H2O (ice, below the melting point, from -20 C) was studied experimentally, and its linear thermal expansion coefficient equals 51 10⁻⁶/K. Cu (polycrystal, annealed, 99.9% plus purity, 273 to 373 K) was studied experimentally, and its linear thermal expansion coefficient equals 16.7 10⁻⁶/K. Ni67Al25Co8 (293 to 1273 K) was studied experimentally, and its linear thermal expansion coefficient equals 17.7 10⁻⁶/K. As measured, Cr (bcc, 293 K) is found to have a linear thermal expansion coefficient of 6.2 10⁻⁶/K. Co (P63/mmc, hcp, 298 K) was studied experimentally, and its linear thermal expansion coefficient equals 12.4 10⁻⁶/K. W (α) was studied experimentally, and its linear thermal expansion coefficient equals 4.6 10⁻⁶/K. Cr2O3 (eskolaite, 273 to 973 K) was studied experimentally, and its linear thermal expansion coefficient equals 7.9 10⁻⁶/K. As measured, AgCl0.25Br0.75 (cubic) is found to have a linear thermal expansion coefficient of 32 10⁻⁶/K. As measured, VSi2 (298 K) is found to have a linear thermal expansion coefficient of 11.2 10⁻⁶/K. Sb (273 to 373 K) was studied experimentally, and its linear thermal expansion coefficient equals 9.8 10⁻⁶/K. As measured, TaAl3 is found to have a linear thermal expansion coefficient of 11.7 10⁻⁶/K. Cd (hcp, 298 K) was studied experimentally, and its linear thermal expansion coefficient equals 31.5 10⁻⁶/K. Al (commercial-purity aluminium, 293 to 473 K) was studied experimentally, and its linear thermal expansion coefficient equals 24.7 10⁻⁶/K. As measured, Fe (γ, 1200 K) is found to have a linear thermal expansion coefficient of 23.3 10⁻⁶/K. BaFe0.9Bi0.1O3 (perovskite, oxygen-deficient (O3-delta)) was studied experimentally, and its linear thermal expansion coefficient equals 26.697 10⁻⁶/K. Pb3MgNb2O9 (cubic perovskite) was studied experimentally, and its linear thermal expansion coefficient equals 10 10⁻⁶/K.